Experimental results

composition & method & unit cell \\
\hline
Cu3Al (β, A2, phase stable above 570 C) & experiment & a = 2.94 Å \\
Cs2(TiO)P2O7 & experiment & a = 7.275 Å, b = 9.452 Å, c = 13.569 Å \\
Ca10(PO4)6(OH)2 (apatite) & experiment & c = 6.884 Å \\
Ag2S (α, 523 K) & experiment & a = 4.88 Å \\
Ba(Mg0.5W0.5)O3 ((NH4)3FeF6 type) & experiment & a = 8.099 Å \\
Dy2WO6 (orthorhombic, Er2WO6 type) & experiment & a = 5.548 Å, b = 15.81 Å, c = 10.624 Å \\
LiNH2 (I-4, tetragonal) & experiment & a = 5.034 Å, c = 10.256 Å \\
Mn2Ga (P63/mmc, film, D0_19, sputtered film on Ru (0001)) & experiment & c = 4.385 Å \\
MnNi0.82Fe0.18Ge (P63/mmc, polycrystal, Ni2In type, annealed ribbon, nominal composition, 298 K) & experiment & a = 4.092 Å, c = 5.39 Å \\
Tl2GeS3 (triclinic) & experiment & c = 8.448 Å \\
Ba8(Fe2S4)7 & experiment & a = 7.78 Å, c = 39.03 Å \\
MnNb2O6 (columbite) & experiment & b = 5.776 Å \\
Ba7.93Ga15.76Ge0.08Sn30.24 (I-43m, type-VIII clathrate, n-type, Sn flux, 300 K) & experiment & a = 11.596 Å \\
CuZn7(OH)13(SiO(OH)3SO4) (bechererite) & experiment & a = 8.319 Å, c = 7.377 Å \\
Mg3(AsO4)2(H2O)8 (hoernesite) & experiment & a = 10.26 Å, b = 13.44 Å, c = 4.74 Å \\
BaCd (Pm-3m, CsCl type) & experiment & a = 4.215 Å \\